Reported measurements

formula, source, diffusion prefactor D0 [cm²/s]
"Si (N dimer, for N)", experimental, 2700
GaAs (for S), experimental, 0.00012
"W (polycrystal, accurate only to a factor of 2, for Li, 1365 to 1500 K)", experimental, 5
"Fe0.5Ni0.5 (polycrystal, for Ni, 1286 to 1508 K)", experimental, 66
"Ag (polycrystal, for V, 1012 to 1218 K)", experimental, 2.7
"Fe (γ, 5.0 at% C, for C, 1023 to 1573 K)", experimental, 0.1
"Al (for Zn, 676 to 832 K)", experimental, 0.9
"Cr0.0913Fe0.9087 (polycrystal, α, ferromagnetic, for Fe, 848 to 999 K)", experimental, 9.3
"Th (Fm-3m, α, fcc, infinite dilution, for H)", experimental, 0.0029
"Zn (self-diffusion, for Zn)", experimental, 0.13
"Ce (δ, for Co, 1003 to 1048 K)", experimental, 0.0012
"Si (for Au, 1000 to 1500 K)", experimental, 0.0028
"W (for Re, 2939 to 3501 K)", experimental, 275
"UO2 (Fm-3m, fluorite, stoichiometric, for O)", experimental, 0.26
"Ti (Im-3m, β (bcc), low-temperature range of non-Arrhenius data, for P, 1173 to 1523 K)", experimental, 0.0036
"Nb (polycrystal, for U, 1773 to 2273 K)", experimental, 8.9e-06
"Co0.89Ni0.11 (polycrystal, paramagnetic region, for Co, 1417 to 1570 K)", experimental, 0.21
"Fe92Co8 (polycrystal, for Co, 1233 to 1493 K)", experimental, 21
"SiO2 (amorphous, fused quartz, isotope 20Ne, for Ne, 713 to 1258 K)", experimental, 0.00022
"Pt (chemical diffusion, 0-13.9 at% Cu, for Cu, 1313 to 1673 K)", experimental, 0.049
"PbTe (1e+17 carriers per cm³, p-type, for Sn)", experimental, 0.03
"GaAs (film, Be concentration in the 10^18 cm-3 range, for Be, 873 to 1273 K)", experimental, 2e-05
"Co0.4Fe0.6 (fcc, interdiffusion, for Co-Fe, 1273 to 1673 K)", experimental, 0.0058
"Fe (Armco iron, 0.02-0.09 wt% C, for C, 1073 to 1373 K)", experimental, 0.017
"Zr (P63/mmc, α (hcp), for N)", experimental, 0.3
"Pd81Si19 (amorphous, for Ag)", experimental, 2e-06
"Fe (Im-3m, bcc, for Fe)", experimental, 2.8
"Ni (below Curie point, for H, 523 to 623 K)", experimental, 0.0057
"ZnO (effective diffusivity, Zn-rich conditions, for Li)", experimental, 0.02
"SiC (α, pure, for Al, 1623 to 2073 K)", experimental, 1.3e-08
"Zr (Im-3m, polycrystal, β, for Zr, 1388 to 1773 K)", experimental, 0.0024
"Al0.972Zn0.028 (polycrystal, for Zn, 613 to 893 K)", experimental, 0.22